Values from experiment

Task: give the experimental result for CaSn(OH)6 (burtite, measured specific gravity).
Answer: density 3.28 g/cm³